Laboratory data

Q: What magnetic order has been measured for NiVO3 (ilmenite type, triclinic)?
A: antiferromagnetic.

Task: give the experimental result for U0.5Y0.5Sb (Type I structure).
Answer: magnetic order antiferromagnetic

Task: give the experimental result for V2O3 (monoclinic, low-temperature phase).
Answer: magnetic order antiferromagnetic

Task: give the experimental result for Mn2PtGa (tetragonal Heusler, with some ferromagnetic inclusions).
Answer: magnetic order ferrimagnetic

Task: give the experimental result for In0.95Mn0.05As0.8Sb0.2 (film, layer on InSb).
Answer: magnetic order ferromagnetic

Q: What magnetic order has been measured for Cu2MnIn (atomically ordered)?
A: ferromagnetic.

Task: give the experimental result for KCuF3.
Answer: magnetic order antiferromagnetic

Task: give the experimental result for EuO (Fm-3m, rock salt, undoped, insulating).
Answer: magnetic order ferromagnetic

Q: What magnetic order has been measured for EuSr5C60?
A: ferromagnetic.

Task: give the experimental result for FeVO4 (Cmcm, CrVO4-type (FeVO4-II)).
Answer: magnetic order antiferromagnetic

Q: What magnetic order has been measured for Gd2Mo2O7 (Fd-3m, pyrochlore, Gd and Mo sublattices parallel)?
A: ferromagnetic.

Task: give the experimental result for NiMn2O4 (spinel).
Answer: magnetic order ferrimagnetic

Q: What magnetic order has been measured for YCu3Fe4O12 (Pn-3, A-site-ordered quadruple perovskite)?
A: ferrimagnetic.

Q: What magnetic order has been measured for NdNiAl4 (Cmcm, YNiAl4 type)?
A: antiferromagnetic.

Q: What magnetic order has been measured for PbFe12O19 (hexaferrite)?
A: ferrimagnetic.

Q: What magnetic order has been measured for CoO (fcc Co sublattice)?
A: antiferromagnetic.